compound & method & Vickers hardness [kgf/mm²] \\
\hline
Pd (fcc, annealed) & experiment & 37 \\
Al2O3 (ceramic, pressureless sintered) & experiment & 1600 \\
BeO (hexagonal, typical literature value) & experiment & 1130 \\
Pt0.9602Mo0.0398 (polycrystal, solution treated and water quenched) & experiment & 130 \\
Pt0.831Pd0.169 & experiment & 90 \\
PuRu (Pm-3m, CsCl type) & experiment & 210 \\
HfMoNbTiZr (bcc) & experiment & 398 \\
V2O3 (karelianite, 50 g load, natural mineral) & experiment & 1790 \\
Pb5Sb4S11 (boulangerite, natural mineral, 100 g load) & experiment & 166 \\
CoAsS (cobaltite, natural mineral, mean of reported values) & experiment & 1179 \\
ZrC (50 kgf load) & experiment & 2700 \\
Ni & experiment & 164 \\
TiN0.97 (film, reactively sputtered at 0.10 mTorr N2, 50 gf load, 298 K) & experiment & 3220 \\
MoS2 (molybdenite, natural mineral, mean, parallel to cleavage) & experiment & 23 \\
Mo0.975Pt0.025 (411 K) & experiment & 435 \\
Mg87.5Ca5Ni7.5 (amorphous) & experiment & 176 \\